compound & method & cohesive energy [kJ/mol] \\
\hline
Fe (sublimation enthalpy at 298.15 K, 298 K) & experiment & 415 \\
Nb (Im-3m, bcc, enthalpy of formation of monatomic gas) & experiment & 724 \\